Values from experiment

## Na16Al16Si24O80(H2O)16 (natrolite)
Experimental results
unit cell: a = 18.3 Å, b = 18.63 Å, c = 6.57 Å

## AlFe3 (Fm-3m, DO_3)
Experimental results
unit cell: a = 5.78 Å

## Cu2SnTe3 (cubic)
Experimental results
unit cell: a = 6.04 Å

## NaSr(BO3) (powder)
Experimental results
unit cell: a = 5.324 Å, b = 9.268 Å, c = 6.067 Å